Experimental results

| compound | standard entropy [J/(mol K)], lab-measured |
|---|---|
| MgTiO3 (R-3, geikielite, 298.15 K) | 74.6 |
| Pb2O(CO3) (298 K) | 202.9 |